Experimental results

CaF2 (273 K) | measured | heat capacity 65 J/(mol K)
BaF2 (cubic, 274 K) | measured | heat capacity 70 J/(mol K)